Reported measurements

- Fe (γ, 2.0 at% C, for C, 1023 to 1573 K): diffusion prefactor D0 (measured) 0.27 cm²/s
- Si (interstitial diffusion, for Li): diffusion prefactor D0 (measured) 0.0023 cm²/s
- Cu (impurity diffusion, for Ag): diffusion prefactor D0 (measured) 0.63 cm²/s
- Ge (for Si): diffusion prefactor D0 (measured) 0.24 cm²/s
- ZrSiO4 (I41/amd, zircon, 4He, natural, radiation dose 4.7e17 alpha/g, for He, along c): diffusion prefactor D0 (measured) 0.2 cm²/s
- U (Im-3m, γ, bcc, for U): diffusion prefactor D0 (measured) 0.0018 cm²/s
- Nb (bcc, for Nb): diffusion prefactor D0 (measured) 0.52 cm²/s
- ZrO2 (polycrystal, monoclinic, volume diffusion, nanocrystalline, for O): diffusion prefactor D0 (measured) 0.0025 cm²/s